Values from experiment

formula, source, unit cell
"CeCo3B2 (P6/mmm, 298 K)", measured, a = 5.061 Å
"Pr0.36Ca0.64MnO3 (polycrystal, orthorhombic)", measured, "a = 5.374 Å, b = 5.369 Å, c = 7.576 Å"
"Fe0.7Al0.3 (powder, bcc, mechanically alloyed, nanocrystalline, approximate value for all compositions, 298 K)", measured, a = 2.91 Å
CeSc3(BO3)4, measured, "a = 7.73 Å, b = 9.856 Å, c = 12.053 Å"